Experimental results

## Ru2Si3 (P-4c2, tetragonal (high-temperature), high-temperature phase, from resistivity, resistivity vs temperature)
Measured results
band gap: 0.44 eV

## Zn0.68Cd0.32Se0.62Te0.38 (film, low temperature, epitaxial layer, photocurrent spectra)
Measured results
band gap: 2.02 eV

## S
Measured results
band gap: 3.82 eV

## SiO2 (amorphous, fused silica)
Measured results
band gap: 9.6 eV